Experimental results

composition	spin-orbit splitting of the valence band (measured) [eV]
CdGeP2 (I-42d, 300 K)	0.11
Cu2O	0.1338
AlSb (295 K)	0.673
Ge (cubic)	0.296
GaAs (cubic)	0.34
Si (Fd-3m, diamond, 300 K)	0.044
ZnTe (300 K)	0.91
RbI	1.22
InP (F-43m, zincblende)	0.102
InAs (cubic)	0.39
Ge	0.297
GaSb (F-43m, zincblende)	0.76
CuAlS2 (chalcopyrite, 300 K)	0
GaSb	0.77
KI	1.38
SiC (F-43m, 3C, 2 K)	0.01
InAs (zinc blende)	0.43
GaAs (F-43m, zincblende)	0.33
CdSe	0.41
Ge (4.2 K)	0.296
AlAs (zincblende, 300 K)	0.29
CdSe	0.404
Ge (approximate value)	0.28
HgSe (4.2 K)	0.383
KCl (Cl 3p exciton doublet, resolved only at low temperature)	0.1
GaSb	0.756
InSb (F-43m, zinc blende)	0.81
CaS (from exciton doublet at absorption edge)	0.1
CdS (low temperature)	0.062
InSb (1.5 K)	0.81
ZnGeP2 (300 K)	0.09
ZnS	0.067